According to lab measurements, Ge (298 K) has a heat capacity of 25 J/(mol K). In the laboratory, H2O (ice, 273 K) shows a heat capacity of 38 J/(mol K). According to lab measurements, Ti (commercially pure, 298 K) has a heat capacity of 25 J/(mol K). According to lab measurements, Nb (298 K) has a heat capacity of 26 J/(mol K). According to lab measurements, CaF2 (Fm-3m, fluorite) has a heat capacity of 67 J/(mol K). According to lab measurements, Pt0.826Rh0.174 has a heat capacity of 26 J/(mol K). According to lab measurements, FeCl2 (298 K) has a heat capacity of 76 J/(mol K). According to lab measurements, ThO2 (296.52 K) has a heat capacity of 62 J/(mol K). According to lab measurements, Al2Si4O10(OH)2 (pyrophyllite, 298 K) has a heat capacity of 294 J/(mol K). According to lab measurements, CaAl2Si2O8 (P-1, anorthite, 298 K) has a heat capacity of 211 J/(mol K). In the laboratory, HgO (montroydite, red, 298 K) shows a heat capacity of 44 J/(mol K). According to lab measurements, Y2(SO4)3(H2O)8 (C2/c, monoclinic, 298 K) has a heat capacity of 577 J/(mol K). According to lab measurements, C (graphite, 283 K) has a heat capacity of 8.1 J/(mol K). According to lab measurements, MnO2 (P42/mnm, pyrolusite, 298 K) has a heat capacity of 54 J/(mol K). In the laboratory, Ce (fcc, 293 K) shows a heat capacity of 27 J/(mol K). In the laboratory, Ir (Fm-3m, fcc, 298 K) shows a heat capacity of 25 J/(mol K). According to lab measurements, HgS (β) has a heat capacity of 49 J/(mol K). According to lab measurements, Ta (Im-3m, bcc, 293 K) has a heat capacity of 26 J/(mol K). In the laboratory, Cu (historical 1819 measurement) shows a heat capacity of 25 J/(mol K). In the laboratory, Nb (273 K) shows a heat capacity of 25 J/(mol K). According to lab measurements, TiO2 (P42/mnm, rutile) has a heat capacity of 57 J/(mol K). According to lab measurements, SiO2 (300 K) has a heat capacity of 45 J/(mol K). In the laboratory, Bi (historical 1819 data) shows a heat capacity of 25 J/(mol K). In the laboratory, K (Im-3m, bcc, 298 K) shows a heat capacity of 30 J/(mol K). According to lab measurements, Li2CO3 (298 K) has a heat capacity of 99 J/(mol K). According to lab measurements, Sc (298 K) has a heat capacity of 26 J/(mol K). According to lab measurements, PbS (galena, solidified from melt, 288 to 373 K) has a heat capacity of 53 J/(mol K). According to lab measurements, AlF3 has a heat capacity of 83 J/(mol K). In the laboratory, Si (measured below 100 C) shows a heat capacity of 20 J/(mol K). According to lab measurements, Pd (323 K) has a heat capacity of 27 J/(mol K). According to lab measurements, HgS (cinnabar, 297 K) has a heat capacity of 50 J/(mol K). In the laboratory, LiI (298 K) shows a heat capacity of 51 J/(mol K).